Task: give the experimental result for Si (film, average over film preparations, for 1.1-10 um range).
Answer: refractive index 3.5